compound, source, formation enthalpy [kJ/mol]
Ag2PtCl6 (298 K), measured, -527
BaO2, measured, -628